Experimental results

Nb2O5 (M, approximate value) was studied experimentally, and its unit cell equals c = 3.8 Å.
Gd3Co4Ge13 (Y3Co4Ge13 type) was studied experimentally, and its unit cell equals a = 8.791 Å.
Mo2C (β, hexagonal) was studied experimentally, and its unit cell equals c = 4.735 Å.
As measured, CuBiS2 (emplectite) is found to have a unit cell of a = 6.125 Å, b = 14.512 Å, c = 3.89 Å.
YbNi2B2C (I4/mmm, 298 K) was studied experimentally, and its unit cell equals c = 10.598 Å.
As measured, NdBa2Cu3O7.16 (orthorhombic, as prepared under 1 atm O2) is found to have a unit cell of a = 3.855 Å, b = 3.914 Å, c = 11.736 Å.
Ca2Er8Si6O26 (apatite) was studied experimentally, and its unit cell equals a = 9.33 Å, c = 6.75 Å.
As measured, PuNi5 (P6/mmm, CaZn5 type, Ni-rich limit) is found to have a unit cell of a = 4.861 Å, c = 3.982 Å.
As measured, LaO0.8F0.2FeAs (P4/nmm, powder, tetragonal) is found to have a unit cell of a = 4.03 Å, c = 8.716 Å.
Pb8BiNa(PO4)6Cl2 (P63/m, apatite) was studied experimentally, and its unit cell equals a = 9.888 Å, c = 7.217 Å.
VO2 (VO2(B), monoclinic) was studied experimentally, and its unit cell equals a = 12.03 Å, b = 3.693 Å, c = 6.42 Å.
As measured, Mo2C (β, L'3) is found to have a unit cell of a = 3 Å, c = 4.734 Å.
As measured, K2PdBr4 (P4/mmm) is found to have a unit cell of a = 7.403 Å, c = 4.293 Å.
NaTiOPO4 (P2(1)22 setting) was studied experimentally, and its unit cell equals a = 8.755 Å, b = 9.124 Å, c = 10.518 Å.
BaThO3 (perovskite, doubled cell, doubled cubic cell from superstructure reflections) was studied experimentally, and its unit cell equals a = 8.985 Å.
ErTl3 (Pm-3m, ordered Cu3Au type) was studied experimentally, and its unit cell equals a = 4.659 Å.
As measured, Ba3MgTa2O9 (P-3m1, 1:2 ordered hexagonal perovskite) is found to have a unit cell of a = 5.774 Å, c = 7.094 Å.
Co (alpha, fcc) was studied experimentally, and its unit cell equals a = 3.537 Å.
Pr2Co7H5.8 was studied experimentally, and its unit cell equals a = 5.312 Å, c = 26.014 Å.
As measured, Na7Cr4(PO4)(P2O7)4 (P-421c) is found to have a unit cell of a = 14.061 Å, c = 6.306 Å.
As measured, SiB4 (rhombohedral, B4C type, hexagonal axes) is found to have a unit cell of a = 6.35 Å, c = 12.69 Å.
As measured, ZrV2O7 (Pa-3) is found to have a unit cell of a = 8.76 Å.
As measured, Na2IrF6 (hexagonal cell) is found to have a unit cell of a = 9.34 Å, c = 5.14 Å.
CeMg3 (Fm-3m, powder, BiF3 type) was studied experimentally, and its unit cell equals a = 7.422 Å.
Pb4La6(SiO4)6(OH)2 (P63/m, apatite) was studied experimentally, and its unit cell equals a = 9.8 Å, c = 7.26 Å.
As measured, Hg3Bi2S2Cl8 (monoclinic) is found to have a unit cell of a = 12.938 Å, b = 7.383 Å, c = 9.261 Å.
As measured, Cs2PbCu(NO2)6 (β, 323 K) is found to have a unit cell of a = 11.03 Å, b = 11 Å, c = 10.75 Å.
FeBr3 was studied experimentally, and its unit cell equals a = 6.42 Å, c = 18.4 Å.
FePb3Sn4Sb2S14 (cylindrite, Q component subcell of misfit layer structure) was studied experimentally, and its unit cell equals a = 11.73 Å, b = 5.79 Å, c = 5.81 Å.
As measured, V3O5 (monoclinic P2/c, 298 K) is found to have a unit cell of a = 10.004 Å, b = 5.04 Å, c = 9.854 Å.
As measured, CoNdSi2 (powder, CeNiSi2 type, 3.17 K) is found to have a unit cell of a = 4.126 Å, b = 16.44 Å, c = 4.036 Å.
Nd6MnGe2S14 (hexagonal) was studied experimentally, and its unit cell equals c = 5.75 Å.